Values from experiment

composition & method & resistivity [μΩ cm] \\
\hline
Ho (ideal, residual resistivity subtracted, 250 K) & experiment & 71 \\
Ca (printed as conductivity, 298 K) & experiment & 3.16 \\
Cu0.796Pd0.204 (polycrystal, 273 K) & experiment & 16.87 \\
Re (polycrystal, hcp, 300 K) & experiment & 19.88 \\
Sm & experiment & 94.3 \\
Hf (300 K) & experiment & 34 \\
Ca (298 K) & experiment & 3.9 \\
Al (ideal pure strain-free limit, residual resistivity subtracted, 273 K) & experiment & 2.5 \\
Pu (Fm-3m, δ, 626 K) & experiment & 103 \\
Cu0.989Ni0.011 (99 wt% Cu, 300 K) & experiment & 2.91 \\
Pb (electrical conductivity, 293 K) & experiment & 20.8 \\
Al (residual resistivity subtracted, 295 K) & experiment & 2.74 \\
Pu (monoclinic, 293 K) & experiment & 141 \\
U3Si (epsilon, body-centred tetragonal, unirradiated, 293 K) & experiment & 56 \\
Ag (1200 K) & experiment & 8.089 \\
Na (200 K) & experiment & 2.89 \\